Values from experiment

composition, source, density [g/cm³]
U3Bi4 (body-centred cubic), experimental, 12.57
MgI2(H2O)6, experimental, 2.35
Gd2S3 (α (orthorhombic)), experimental, 6.19
"As (specific gravity 60/60 F, 289 K)", experimental, 5.7